compound & method & Debye temperature [K] \\
\hline
Mn0.79V0.23O (Fm-3m, NaCl type) & experiment & 412 \\
Al2O3 (α (sapphire), effective value for O sublattice, from room-temperature B-value, for O, diffraction, 298 K) & experiment & 995 \\